Values from experiment

[experimental] BaB6 (cP7): unit cell = a = 4.27 Å
[experimental] BaB2Si2O8 (constant term of fit to thermal expansion data, at T = 0 of unstated scale): unit cell = a = 8.205 Å, b = 8.17 Å, c = 9.044 Å
[experimental] FeOOH (lepidocrocite (γ)): unit cell = a = 12.52 Å, b = 3.873 Å, c = 3.071 Å
[experimental] Pu2O2S (P-3m1, La2O3 type): unit cell = a = 3.92 Å, c = 6.76 Å